Reported measurements

| compound | thermal conductivity [W/(m K)], measured |
|---|---|
| Ag (373 K) | 416 |
| MgAl2O4 (ceramic, dense-sintered, 1273 K) | 5.4 |
| SiO2 (amorphous, film, thermal oxide, 990 nm thick, 2220 kg/m3, 300 K) | 1.3 |
| Pt (Fm-3m, 200 K) | 70 |
| PbSe (300 K) | 1.7 |
| Tm (polycrystal, 80 K) | 13 |
| KGd(WO4)2 (undoped host) | 3.3 |
| C (Fd-3m, diamond, isotopically purified 12C, 100 K) | 41000 |